| compound | unit cell, experimental |
|---|---|
| B (R-3m, β-rhombohedral) | a = 10.925 Å, c = 23.814 Å |
| Mg(OH)2 (P-3m1, brucite, 299 K) | a = 3.147 Å, c = 4.769 Å |
| TiCu (polycrystal, δ, tetragonal) | a = 4.47 Å, c = 2.92 Å |
| FeZn9 (δ1, hexagonal) | a = 12.8 Å, c = 57.6 Å |
| Pb2B2S5 (P41212) | a = 9.615 Å, c = 15.512 Å |
| Tb (P63/mmc, hcp, 293 K) | a = 3.592 Å, c = 5.675 Å |
| CaIrO3 (post-perovskite, 553 K) | a = 3.15 Å, b = 9.893 Å, c = 7.315 Å |
| BaSc0.5U0.5O3 (Fm-3m, (NH4)3FeF6 type) | a = 8.49 Å |
| Al6Si2O13 (mullite, mullite 2) | a = 7.541 Å |
| SnO2 (P42/mnm, rutile, 299 K) | a = 4.738 Å, c = 3.188 Å |
| CeIrGe3 (I4mm, BaNiSn3 type) | a = 4.409 Å |
| BaTi0.98Ce0.02O3 (powder, cubic) | a = 4.008 Å |